Values from experiment

According to lab measurements, NbO (ordered defect NaCl) has a unit cell of a = 4.21 Å.
According to lab measurements, CaAl2Si2O8 (orthorhombic) has a unit cell of a = 8.22 Å, b = 8.6 Å, c = 4.83 Å.